Values from experiment

compound & method & refractive index \\
\hline
Na1.6Li0.3Al10.7O17 (R-3m, film, β''-Al2O3 type, single-crystal film, along c) & experiment & 1.6 \\
TiO2 (at 632.8 nm, along c) & experiment & 2.9 \\
KNO3 (at 527 nm, orthorhombic, middle principal value) & experiment & 1.5 \\
PbSe (at 5000 nm) & experiment & 4.6 \\
Mg3Pr2(NO3)12(H2O)24 (at 589 nm, in the basal plane) & experiment & 1.5 \\
Ni (film, at 1670 nm, evaporated) & experiment & 3.6 \\
H2O (ice, visible light) & experiment & 1.3 \\
Na3Fe(CN)6(H2O)2 (at 589 nm, middle principal value) & experiment & 1.5 \\